compound & method & unit cell \\
\hline
Pb4Ca4Na2(PO4)6 (P63/m, apatite) & experiment & a = 9.595 Å, c = 7.025 Å \\
MgO (powder, coarse-grained sample, 298 K) & experiment & a = 4.212 Å \\
(PbS)1.12VS2 (monoclinic misfit layer, PbS sublattice) & experiment & b = 5.766 Å \\
Ga2Pu (P6/mmm, AlB2 type) & experiment & a = 4.248 Å, c = 4.107 Å \\
CuFeS2 (I-42d, chalcopyrite) & experiment & a = 5.291 Å, c = 10.422 Å \\
Hg2SnSe4 (I-4, thiogallate (defect chalcopyrite)) & experiment & a = 5.779 Å \\
TmBa2Cu3O7 (orthorhombic) & experiment & b = 3.885 Å \\
NiAl2O4 (Fd-3m, spinel) & experiment & a = 8.05 Å \\
AgI (hexagonal) & experiment & a = 4.58 Å, c = 7.49 Å \\
Al2SiO5 (andalusite, 1073 K) & experiment & a = 7.876 Å, b = 7.957 Å, c = 5.566 Å \\
CoGe1.452Se1.379 (cubic) & experiment & a = 8.306 Å \\
Lu4CoB13 (P4/mnc, 298 K) & experiment & a = 7.203 Å, c = 6.749 Å \\
Ag8SiSe6 (β'', cubic or pseudocubic cell, symmetry uncertain, 298 K) & experiment & a = 10.87 Å \\
Ti5Si3 (P63/mcm, Mn5Si3 type) & experiment & c = 5.135 Å \\
V3Si (Pm-3n, Cr3Si type) & experiment & a = 4.726 Å \\
Tl2Ba2CaCu2O8 & experiment & a = 5.44 Å, b = 5.44 Å, c = 29.37 Å \\
KH4F5 (I41/a, scheelite type) & experiment & a = 6.384 Å, c = 13.227 Å \\
Cu4MgSn (cubic, ordered Cu2Mg (C15) type) & experiment & a = 7.044 Å \\
RbGeI3 (orthorhombic) & experiment & a = 11.79 Å, b = 8.6 Å, c = 8.06 Å \\
Sr3ZnNb2O9 (hexagonal 1:2 ordered perovskite) & experiment & a = 5.66 Å, c = 6.95 Å \\
PuSi2 (I41/amd, α, ThSi2 type, Si-rich limit of variable composition) & experiment & a = 3.967 Å, c = 13.72 Å \\
AlPO4(H2O)2 (metavariscite, monoclinic, axis setting with a shortest) & experiment & b = 9.514 Å \\
K8Si46 (clathrate I) & experiment & a = 10.275 Å \\
Cd2SnO4 (orthorhombic) & experiment & a = 5.57 Å, b = 9.89 Å \\
Ca3Fe2(OH)12 (cubic, hydrogarnet type, purity of preparation doubted, possible silica) & experiment & a = 12.76 Å \\
FeOOH (ε, manganite type) & experiment & a = 8.731 Å, b = 5.164 Å \\
CO (P63/mmc, β) & experiment & a = 4.11 Å, c = 6.79 Å \\
LiFe0.75Mn0.25PO4 (triphylite) & experiment & a = 6.01 Å, b = 10.36 Å, c = 4.68 Å \\
MoO3 (α, orthorhombic) & experiment & a = 3.963 Å, b = 13.86 Å, c = 3.696 Å \\
YbS (Fm-3m, NaCl type, 298 K) & experiment & a = 5.687 Å \\
CuPd (Pm-3m, CsCl type) & experiment & a = 2.994 Å \\
TiAl3 (tetragonal, larger tetragonal cell, rotated 45 degrees from the primitive-axis cell) & experiment & a = 5.43 Å \\